composition	quadrupole splitting (lab-measured) [mm/s]
FeTiO3 (R-3, ilmenite, ilmenite component in lunar rock, for Fe, 295 K)	0.68
Fe3(PO4)2(OH)2 (barbosalite, Fe3+ site, 28% area, natural sample 1, for Fe, 298 K)	0.56
FeF3 (R-3c, rhombohedral, paramagnetic range, for Fe)	0.05
GdFe3 (R-3m, PuNi3 type, b site, for Fe, 4.2 K)	0.34